{"formula": "SrO (298 K)", "source": "experimental", "standard entropy [J/(mol K)]": 54.4}
{"formula": "SbCl3 (298 K)", "source": "experimental", "standard entropy [J/(mol K)]": 186.2}